Measurements on Yb (polycrystal, α, for Yb, 823 to 983 K) yield an activation energy of diffusion of 35.06 kcal/mol.
By experiment, one obtains for W (polycrystal, for Re, 2373 to 2673 K) an activation energy of diffusion of 141 kcal/mol.
Measurements on Th (polycrystal, alpha, for Th, 993 to 1153 K) yield an activation energy of diffusion of 71.6 kcal/mol.
By experiment, one obtains for TiO1.06 (high-temperature form, defective NaCl structure, for Ti) an activation energy of diffusion of 63 kcal/mol.